Measured properties

By experiment, one obtains for LuGa3 (Pm-3m, AuCu3 type, 300 K) a resistivity of 11.2 μΩ cm. Measurements on TaSi2 yield a resistivity of 36.7 μΩ cm. Measurements on Cr (Im-3m, bcc, 473 K) yield a resistivity of 20 μΩ cm. By experiment, one obtains for Al (conductivity) a resistivity of 2.826 μΩ cm. By experiment, one obtains for Ag (273 K) a resistivity of 1.4 μΩ cm. By experiment, one obtains for TaB2 (293 K) a resistivity of 21 μΩ cm. By experiment, one obtains for Pt (polycrystal, 500 K) a resistivity of 18.3 μΩ cm. Measurements on CoSi (bulk material, depends strongly on preparation) yield a resistivity of 280 μΩ cm.